formula, source, unit cell
"La2LiSbO6 (powder, monoclinic perovskite)", experimental, "b = 5.718 Å, c = 7.961 Å"
OsSe2 (pyrite type), experimental, a = 5.945 Å
"Li0.5Mg0.5 (Im-3m, A2)", experimental, a = 3.485 Å
"HgIn2Te4 (tetragonal, chalcopyrite type)", experimental, c = 12.447 Å
Ba6Dy2Al4O15 (monoclinic), experimental, "a = 18.386 Å, b = 5.942 Å, c = 7.919 Å"
"BaTiO3 (orthorhombic, phase stable 193-278 K)", experimental, "a = 3.99 Å, b = 5.669 Å, c = 5.682 Å"
"TlClO4 (H0_5 type (cubic), 553 K)", experimental, a = 7.67 Å
Ba2SiO4, experimental, "a = 7.508 Å, b = 10.214 Å, c = 5.809 Å"
"Li0.01Ni0.48Mn1.52O4 (P4132, ordered spinel, almost fully delithiated, Li site occupancy 0.010)", experimental, a = 7.985 Å
"Cr0.8Ti0.1S (hexagonal Cr1-xS type, inclusion in steel, microprobe composition)", experimental, "a = 3.464 Å, c = 5.838 Å"
CeO2 (cubic), experimental, a = 5.411 Å
NaVSe2, experimental, a = 3.735 Å
"(PbS)1.18(TiS2)2 (monoclinic misfit layer, TiS2 sublattice)", experimental, "a = 3.396 Å, b = 5.866 Å, c = 17.41 Å"
"BiMn (P63/mmc, NiAs type)", experimental, "a = 4.3 Å, c = 6.1 Å"
Sr(OH)2(H2O), experimental, "a = 3.648 Å, b = 6.198 Å, c = 6.713 Å"
Na, experimental, a = 4.29 Å
"BaAl2Si2O8 (P6/mmm, hexagonal high-temperature celsian)", experimental, "a = 5.25 Å, c = 7.84 Å"
Li5GeN3 (cubic), experimental, a = 9.629 Å
"Fe2W (P63/mmc, MgZn2 type (C14))", experimental, "a = 4.745 Å, c = 7.722 Å"
Rb5H(ON(SO3)2)2(H2O)3 (triclinic cell), experimental, "a = 9.357 Å, b = 11.109 Å, c = 11.206 Å"
"Mn3AlN1.1 (polycrystal, 298 K)", experimental, a = 3.86 Å
AgCd2GaS4 (orthorhombic), experimental, c = 6.593 Å
"Nb3Au0.5Pt0.5 (Pm-3n, polycrystal, W3O type (cP8))", experimental, a = 5.185 Å
UO3 (γ), experimental, "a = 9.81 Å, b = 19.93 Å, c = 9.71 Å"